compound	piezoelectric coefficient d36 (experimental) [pC/N]
NH4H2PO4 (151 K)	90.1
KH2PO4 (133 K)	292
KH2PO4	22.4
KH2AsO4 (I-42d, tetragonal, 298 K)	22
NH4H2PO4 (tetragonal -42m)	51.7
NH4H2PO4 (tetragonal, 298 K)	48
KH2PO4 (just above Curie point, 123 K)	1468
KH2AsO4 (298 K)	19.7